Experimental results

According to lab measurements, FePt (P4/mmm, L1_0, 298 K) has a magnetic anisotropy constant of 6.6 MJ/m³. In the laboratory, Fe4N (Pm-3m, γ' antiperovskite) shows a magnetic anisotropy constant of 0.029 MJ/m³.